Reported measurements

ZrMo2H1.4 by measurement -> unit cell a = 7.698 Å
Mo (powder, 298 K) by measurement -> unit cell a = 3.147 Å
Ca5Si2O7(CO3)2 (tilleyite) by measurement -> unit cell a = 15.108 Å, b = 10.241 Å, c = 7.579 Å
Cs2CdNiF6 (R-3m, 12L elpasolite, Cs2NaCrF6 type) by measurement -> unit cell a = 6.291 Å, c = 30.5 Å